compound, source, Pockels coefficient [pm/V]
"ZnSe (at 633 nm, cubic (-43m), r41, clamped)", experimental, 2